Experimental results

Bi2Sr2CaCu2O8 (Bi-2212, highest value for this oxide) by measurement -> superconducting temperature 95 K
Ba2YCu3O6.7 (polycrystal, approximate plateau value for oxygen content 6.6-6.7, orthorhombic, oxygen removed by Zr-gettered anneal) by measurement -> superconducting temperature 60 K
Bi (amorphous, film, deposited on cold substrate) by measurement -> superconducting temperature 6.1 K
Er2Ba4Cu7O14.9 (powder) by measurement -> superconducting temperature 89 K
LaNiPO by measurement -> superconducting temperature 3 K
PrMo6Se8 (R-3, Chevrel) by measurement -> superconducting temperature 9.2 K
KOs2O6 (pyrochlore) by measurement -> superconducting temperature 10 K
V3Si (Pm-3n, A15, residual resistivity ratio 65) by measurement -> superconducting temperature 16.7 K
AsPd2 (high-temperature phase) by measurement -> superconducting temperature 1.7 K
Pr2Ba4Cu7O14.28 (polycrystal, zero resistance, vacuum-reduced 72 h, oxygen content approximate) by measurement -> superconducting temperature 22 K
Ta15Nb35Hf15Re10Ti25 (Im-3m, bcc, arc-melted, nominal composition) by measurement -> superconducting temperature 4.1 K
Mo2GaC (MAX phase) by measurement -> superconducting temperature 3.9 K
Nb50Ti10Zr40 by measurement -> superconducting temperature 10.3 K
CaIr2 (Fd-3m, C15) by measurement -> superconducting temperature 6.15 K
V3Au (Pm-3n, A15, highly ordered state) by measurement -> superconducting temperature 2.97 K
Zr3Pb (Pm-3n, A15) by measurement -> superconducting temperature 0.8 K